Values from experiment

| composition | Curie-Weiss temperature [K], measured |
|---|---|
| Ni (Fm-3m, fcc, from high-temperature Curie-Weiss fit) | 650 |
| MnWO4 | -73 |
| HoFeSi3 | 49 |
| Cr3S4 (fitted over 275-1100 K) | -565 |
| Co2SiO4 (Pnma, orthorhombic) | -65 |
| TbFeO3 (Pnma, Curie-Weiss fit) | -139 |
| CuSiO3(H2O) (R-3, polycrystal, dioptase) | -70 |
| Fe(OH)2 (powder) | 30 |
| DyCo2Ge2 | -4.7 |
| CuCl2 | -109 |
| Mn0.33NbSe2 | 3 |
| (Au0.98Pd0.02)2Mn (polycrystal) | 370 |
| NpPt (Cmcm, CrB type) | -20 |
| Er2(SO4)3(H2O)8 (from data between 14 and 294.8 K) | -6 |
| FeCl3 (trigonal) | -12 |
| HoTiO3 (along b) | 47 |
| CrI3 (powder) | 70 |
| PuSb2 (Cmce, LaSb2 type) | -12 |
| Ti8Mn3Ru18B8 | -300 |
| YbCu2Si2 | -90 |
| Co0.006Cu0.994 | -38 |
| FeO (970 to 1500 K) | -10 |
| MnS (f.c.c.) | -528 |
| LiTiCrO4 (spinel) | -81 |
| EuRu4Sb12 (Im-3, filled skutterudite) | 6.1 |
| CoSe2 (Pa-3) | -160 |
| DyBa2Cu3O6.82 (orthorhombic, as grown in O2) | -7 |
| CoCl2 | 33 |
| YMnO3 (hexagonal, along c) | -700 |